compound & method & quadrupole splitting [mm/s] \\
\hline
Na2Fe(CN)5NO (for Fe) & experiment & 1.76 \\